Experiments find that Fe3O4 (magnetite, 4He, for He) has an activation energy of diffusion of 220 kJ/mol.

Experiment gives FeAl (Pm-3m, B2, near-stoichiometric B2, for Fe) an activation energy of diffusion of 262 kJ/mol.